B2LaRh3 is a metal, with no band gap. Li2Pt3B is a metallic conductor, and has no band gap.